Laboratory data

When La2TiNiO6 (for Ni) is measured, the effective paramagnetic moment is 3.3 μB. Researchers measured CrCl3 (for Cr) and found that its effective paramagnetic moment is 3.6 μB. Researchers measured (NH4)2CrBr4(H2O)2 (approximate, common value for the salt series, for Cr, 90 to 295 K) and found that its effective paramagnetic moment is 4.8 μB. When RuSr2Gd(Cu0.97Co0.03)2O8 (P4/mmm, polycrystal, Ru sublattice including Co contribution, Gd contribution fixed at 7.94 muB, for Ru) is measured, the effective paramagnetic moment is 3.4 μB. When YbNi2B2C (Curie-Weiss fit, for Yb, 150 to 300 K) is measured, the effective paramagnetic moment is 4.4 μB. When FeSO4 (for Fe, 290 K) is measured, the effective paramagnetic moment is 4.9 μB. Researchers measured Rh1.6Ni0.4MnSn (Fm-3m, L2_1 Heusler, for Mn) and found that its effective paramagnetic moment is 4.9 μB. When FeSO4(H2O)7 (hydrated salt, for Fe) is measured, the effective paramagnetic moment is 5.2 μB. When OsI3 (room-temperature moment, for Os, 298 K) is measured, the effective paramagnetic moment is 1.8 μB. When ErBa2Cu3O6.3 (non-superconducting, oxygen content approximate, fit above 100 K, for Er) is measured, the effective paramagnetic moment is 8.5 μB. Researchers measured CoF2 (for Co) and found that its effective paramagnetic moment is 4.6 μB. Researchers measured Cs2CoCl4 (high spin, for Co, 300 K) and found that its effective paramagnetic moment is 4.6 μB. When NdS1.49 (1e+16 carriers per cm³, for Nd) is measured, the effective paramagnetic moment is 3.6 μB. Researchers measured PbGd3Nb6Cl15O6 (powder, per Gd ion, Curie law fit, for Gd) and found that its effective paramagnetic moment is 7.5 μB. When MnSO4 (for Mn) is measured, the effective paramagnetic moment is 5.8 μB. When YbC2 (for Yb, 293 K) is measured, the effective paramagnetic moment is 3.7 μB.